| formula | band gap [eV], experimental |
|---|---|
| GaAs (300 K) | 1.43 |
| Ga0.94In0.06N0.02As0.96Sb0.02 (film, 298 K) | 1.13 |
| BaSi2 (polycrystal, orthorhombic, thermal gap from conductivity at 293-1073 K, electrical conductivity vs temperature) | 1.3 |
| LiF (Fm-3m, NaCl structure, approximate value) | 14.0 |
| GaP (indirect, 300 K) | 2.27 |
| Cs2BiAgBr6 (double perovskite) | 1.95 |
| FeSi2 (Cmce, β, direct, approximate) | 0.85 |
| CoSb2 (thermal gap) | 0.17 |